{"formula": "Al2O3 (α, low-temperature limit)", "source": "measured", "bulk modulus [GPa]": 251}